Yb (5p3/2, for Yb) | lab-measured | core-level binding energy 24.5 eV
Cu2O (O 1s, oxide layer on Cu foil in methanol-oxygen gas, for O, 673 K) | lab-measured | core-level binding energy 530.3 eV
C3N4 (powder, graphitic, 1s, lattice C-N-C carbon, contamination C 1s at 284.8 eV, for C) | lab-measured | core-level binding energy 288.3 eV
C (monolayer, graphene, C 1s, graphitic peak, graphene on SiO2 with 0.8 nm Co deposited, for C) | lab-measured | core-level binding energy 284.8 eV
K3Rh(NO2)6 (3d5/2, for Rh) | lab-measured | core-level binding energy 310.7 eV
NiO (film, 2p3/2 main component, film deposited at 7.4% O2, C 1s at 284.8 eV, for Ni) | lab-measured | core-level binding energy 853.73 eV
HgTe (4d5/2, relative to valence band top, for Te) | lab-measured | core-level binding energy 39.71 eV
BiOBr (powder, 1s, Bi-O component, for O) | lab-measured | core-level binding energy 529.3 eV